CeCoGe3
Gap: 0 eV

Cu2CdGeSe4
Gap: 1.2 eV